Measured properties

compound	heat capacity (measured) [cal/(mol K)]
B (beta, 298 K)	2.646
Sn (I41/amd, white tin, 286.3 K)	6.27
Cu2S (α, constant value given for 298-376 K, 298 K)	19.5
NaBF4 (298 K)	28.74
P (white)	5.63
BaCl2(H2O)1 (constant value given for the range, 273 to 307 K)	28.2
As2Te3 (298 K)	30.471
Pr (dhcp, 298 K)	6.56